As measured, NiCr2O4 (ferrimagnetic transition, with crystal distortion) is found to have a Curie temperature of 65 K.
As measured, Fe0.02Sn0.98S2 (onset of magnetisation in 1000 Oe) is found to have a Curie temperature of 31 K.
PdMnSb (CaF2 type) was studied experimentally, and its Curie temperature equals 500 K.
As measured, CuCr2Se4 (spinel) is found to have a Curie temperature of 430 K.
As measured, Fe1.84Ni0.16P is found to have a Curie temperature of 342 K.
As measured, UNi2 (Laves phase) is found to have a Curie temperature of 30 K.
Ni0.6Pt0.4 was studied experimentally, and its Curie temperature equals 213 K.
Sm3Fe5O12 (Ia-3d, garnet) was studied experimentally, and its Curie temperature equals 560 K.
As measured, ZrZn2 is found to have a Curie temperature of 28 K.
As measured, GdAg0.5In0.5 is found to have a Curie temperature of 111 K.
As measured, Ni0.975Co0.04Fe1.985O3.995 (ceramic) is found to have a Curie temperature of 895 K.